Researchers measured NaF (Fm-3m, NaCl structure, 295 K) and found that its density is 2.8045 g/cm³.
When Y2O2S (trigonal, 293 K) is measured, the density is 4.86 g/cm³.
Researchers measured PbSe (clausthalite, 288 K) and found that its density is 8.1 g/cm³.
Researchers measured Li2Te and found that its density is 3.39 g/cm³.
When Ag0.735InGeSe4 (tetragonal, calculated from X-ray cell) is measured, the density is 5.394 g/cm³.
When Mg2(CO3)(OH)2(H2O)0.5 (P21/c, pokrovskite, calculated from X-ray cell) is measured, the density is 2.58 g/cm³.
When FeIn2S4 (indite) is measured, the density is 4.67 g/cm³.
Researchers measured CaAl2Si2O8 (anorthite, initial bulk density of shock-wave sample) and found that its density is 2.769 g/cm³.